Reported measurements

composition & method & Young's modulus [GPa] \\
\hline
Cr (film, thermally evaporated, 0.2 um thick) & experiment & 310 \\
Si3N4 (ceramic, hot pressed with sintering additive, 0% porosity) & experiment & 310 \\
Cu & experiment & 122 \\
Cu (99.98% Cu, 293 K) & experiment & 110 \\
SiC (ceramic, reaction-bonded) & experiment & 393 \\
ZrO2 & experiment & 200 \\
SiO2 (α-quartz, in the basal plane) & experiment & 76 \\
BN (ceramic, along a, 573 K) & experiment & 61 \\
SiC (ceramic, hot pressed, 98-99% SiC, <0.1% porosity, guideline value) & experiment & 440 \\
W & experiment & 403 \\
LaSi3N5 (ceramic) & experiment & 246 \\
SiC (ceramic) & experiment & 500 \\
Zn (polycrystal, 293 K) & experiment & 105 \\
SiC (ceramic, 1773 K) & experiment & 339 \\
Ti (>99% purity) & experiment & 107 \\
Mo (300 K) & experiment & 322 \\
Al2O3 (fiber) & experiment & 380 \\
Co0.5228Al0.4750 (Pm-3m, polycrystal, B2, 998 K) & experiment & 241 \\
Si (diamond structure, along [111], 298 K) & experiment & 187 \\
C (amorphous, film, a-C, vacuum deposited, 85-95% sp3) & experiment & 500 \\
AlAs (F-43m, zincblende, along [111]) & experiment & 138 \\
Tl (P63/mmc, hcp) & experiment & 7.9 \\
Ca5(PO4)2SiO4 (ceramic, silicocarnotite, sintered bulk ceramic) & experiment & 80 \\
Be (hexagonal close-packed) & experiment & 298 \\